In the laboratory, TiO (s-B (high-temperature)) shows a melting point of 2023 K.